Reported measurements

[lab-measured] K (polycrystal, for Au, 279 to 326 K): activation energy of diffusion = 3.23 kcal/mol
[lab-measured] Be (for Cu, in the basal plane, 973 to 1273 K): activation energy of diffusion = 46 kcal/mol
[lab-measured] Co (polycrystal, for Ni, 1500 to 1689 K): activation energy of diffusion = 71 kcal/mol
[lab-measured] Au (polycrystal, for Fe, 974 to 1221 K): activation energy of diffusion = 41.6 kcal/mol
[lab-measured] In (randomly oriented crystals, for Au, 293 to 413 K): activation energy of diffusion = 6.7 kcal/mol
[lab-measured] SiO2 (amorphous, for He, 297 to 573 K): activation energy of diffusion = 5.58 kcal/mol
[lab-measured] Fe (Im-3m, α (bcc), 2.0 wt% V, for V, 1273 to 1723 K): activation energy of diffusion = 57.6 kcal/mol
[lab-measured] Nb0.6Ta0.4 (chemical interdiffusion, for Nb, 2273 to 2653 K): activation energy of diffusion = 84 kcal/mol
[lab-measured] Pd0.4Ag0.6 (for T): activation energy of diffusion = 10.6 kcal/mol
[lab-measured] Ti (β (bcc), self-diffusion, for Ti): activation energy of diffusion = 36.5 kcal/mol
[lab-measured] NiCr2O4 (for Ni): activation energy of diffusion = 65 kcal/mol
[lab-measured] Fe (polycrystal, α, for Sb, 1073 to 1173 K): activation energy of diffusion = 66.6 kcal/mol
[lab-measured] Au0.495Cd0.505 (198Au tracer, for Au, 713 to 823 K): activation energy of diffusion = 26.2 kcal/mol
[lab-measured] Pd0.74Ni0.26 (for T): activation energy of diffusion = 6 kcal/mol
[lab-measured] Pt (chemical diffusion, 0-13.9 at% Cu, for Cu, 1313 to 1673 K): activation energy of diffusion = 55.7 kcal/mol
[lab-measured] Ge (for Sb, 1073 to 1173 K): activation energy of diffusion = 52 kcal/mol
[lab-measured] U0.27Zr0.73 (polycrystal, for Zr, 1173 to 1338 K): activation energy of diffusion = 45.5 kcal/mol
[lab-measured] NbC0.79 (for C, 2500 to 3100 K): activation energy of diffusion = 100 kcal/mol
[lab-measured] Mo0.999W0.001 (polycrystal, for Mo, 2073 to 2673 K): activation energy of diffusion = 112 kcal/mol
[lab-measured] TlAl11O17 (β-alumina, for Tl): activation energy of diffusion = 8.22 kcal/mol
[lab-measured] Ni (fcc, slight Arrhenius curvature, for Ni): activation energy of diffusion = 68 kcal/mol
[lab-measured] KAlSi2O6 (leucite, for Ar): activation energy of diffusion = 44 kcal/mol
[lab-measured] Re (chemical diffusion, for N, 1573 to 2173 K): activation energy of diffusion = 36.7 kcal/mol
[lab-measured] Ti0.959Fe0.041 (β, for Fe, 1273 to 1573 K): activation energy of diffusion = 48 kcal/mol
[lab-measured] Mo (vacuum anneal, for Nb, 2123 to 2623 K): activation energy of diffusion = 108.1 kcal/mol
[lab-measured] KMg3AlSi3O10(OH)2 (phlogopite, for Ar): activation energy of diffusion = 67 kcal/mol
[lab-measured] H2O (ice I, 3H tracer, self-diffusion, for H, 238 to 263 K): activation energy of diffusion = 15.7 kcal/mol
[lab-measured] H2O (ice, for HF, 183 to 268 K): activation energy of diffusion = 4.61 kcal/mol
[lab-measured] Au0.66Ag0.34 (110Ag tracer, for Ag, 927 to 1244 K): activation energy of diffusion = 41.73 kcal/mol
[lab-measured] Th (chemical diffusion, for H, 573 to 1173 K): activation energy of diffusion = 9.75 kcal/mol
[lab-measured] Fe0.912Ni0.088 (polycrystal, γ, for Ni): activation energy of diffusion = 66.4 kcal/mol
[lab-measured] Zr (α, chemical diffusion, 0.115 at% Pu, for Pu, 973 to 1073 K): activation energy of diffusion = 54 kcal/mol